Values from experiment

As measured, CaCO3 (R-3c, calcite, Hill average of single-crystal stiffnesses, 298 K) is found to have a shear modulus of 31.81 GPa.

TiC (cubic) was studied experimentally, and its shear modulus equals 172 GPa.

SrF2 (polycrystal, cubic, 293 K) was studied experimentally, and its shear modulus equals 35 GPa.

As measured, Al2O3 (ceramic, 99.9% pure, translucent) is found to have a shear modulus of 162 GPa.

MgAl2O4 (Fd-3m, spinel, natural crystal, isotropic Hashin-Shtrikman average of single-crystal constants, 723 K) was studied experimentally, and its shear modulus equals 103.3 GPa.

Mg (P63/mmc, hcp) was studied experimentally, and its shear modulus equals 17.6 GPa.

Cu (averaged experimental value referred to 0 K, 0 K) was studied experimentally, and its shear modulus equals 49.82 GPa.

As measured, Fe2O3 is found to have a shear modulus of 91 GPa.

Re (P63/mmc, hcp) was studied experimentally, and its shear modulus equals 180 GPa.

As measured, B2O3 (amorphous, glass, listed for glass transition range) is found to have a shear modulus of 6.8 GPa.

Cd (maximum over crystal directions) was studied experimentally, and its shear modulus equals 24.8 GPa.

W (bcc) was studied experimentally, and its shear modulus equals 155 GPa.

Pd (polycrystal, coarse-grained, fully dense) was studied experimentally, and its shear modulus equals 43 GPa.

La (hexagonal) was studied experimentally, and its shear modulus equals 14.9 GPa.

As measured, W (1473 K) is found to have a shear modulus of 133.6 GPa.

V (bcc) was studied experimentally, and its shear modulus equals 47 GPa.